[experimental] KCl0.402Br0.598 (cubic, 298 K): density = 2.5 g/cm³
[experimental] LiSc(MoO4)2: density = 3.5 g/cm³